Measured properties

compound & method & thermal conductivity [W/(m K)] \\
\hline
Al6Si2O13 (mullite, 473 K) & experiment & 4.67 \\
SiO2 (α-quartz, along c, 273 K) & experiment & 13.4 \\
ZrB2 (P6/mmm, AlB2 type) & experiment & 57.9 \\
CaF2 (Fm-3m, fluorite, undoped, 300 K) & experiment & 9.7 \\
Pt (recommended values, high purity, RRR about 1000, 700 K) & experiment & 74 \\
TaN (hcp) & experiment & 8.58 \\
Co (600 K) & experiment & 67.5 \\
BeO (ceramic) & experiment & 200 \\
ThO2 (Fm-3m, fluorite, 403 K) & experiment & 9.2 \\
Fe (573 K) & experiment & 56.4 \\
Cu (annealed, 293.15 K) & experiment & 387 \\
YB6 (cubic) & experiment & 29.2 \\